- Pr (P63/mmc, α, dhcp (La-type), 298 K): resistivity (measured) 68 μΩ cm
- MoGe2: resistivity (measured) 153 μΩ cm
- Cu (conductivity, purest electrolytic copper, 293 K): resistivity (measured) 1.673 μΩ cm
- Zr73Rh27 (amorphous, film, 300 K): resistivity (measured) 166 μΩ cm
- Al (fcc, 500 K): resistivity (measured) 4.99 μΩ cm
- YBa2Cu4O8 (negative temperature slope along c, along c, 300 K): resistivity (measured) 10000 μΩ cm
- Be (hexagonal, 293 K): resistivity (measured) 4.2 μΩ cm
- Sn (I41/amd, β, 293 K): resistivity (measured) 12.6 μΩ cm
- Os (293 K): resistivity (measured) 10.5 μΩ cm
- Bi (conductivity, pure, 333 K): resistivity (measured) 133 μΩ cm
- Fe0.156Ni0.844 (100 K): resistivity (measured) 4.97 μΩ cm
- Bi2.14Sr1.77Ca0.92Cu2O8 (along a, 250 K): resistivity (measured) 900 μΩ cm
- Mg72Zn28 (amorphous, melt-spun metallic glass, 293 K): resistivity (measured) 46.2 μΩ cm
- Al (pure material, conductivity, 273 K): resistivity (measured) 2.44 μΩ cm
- Ti3AlCN (312 MAX phase, 300 K): resistivity (measured) 40 μΩ cm
- CoSi2 (film, approximate, typical of reacted or sputtered films): resistivity (measured) 20 μΩ cm
- Cr (273.15 K): resistivity (measured) 11.66 μΩ cm
- C (graphite, Kish graphite, along a): resistivity (measured) 100 μΩ cm
- ZrN (at liquid-air temperature): resistivity (measured) 3.97 μΩ cm
- Cu0.805Zn0.195 (α (fcc), 80-20 brass by weight, annealed, 473 K): resistivity (measured) 7 μΩ cm
- Cu0.228Pd0.772 (15 wt% Cu, 293 K): resistivity (measured) 36.99 μΩ cm
- Ni (spectrographically standardized pure nickel, 540.2 K): resistivity (measured) 21.1 μΩ cm
- Re (P63/mmc, hcp (A3), 2673 K): resistivity (measured) 110 μΩ cm
- Al (film, DC, vacuum-evaporated thin film on quartz): resistivity (measured) 2.73 μΩ cm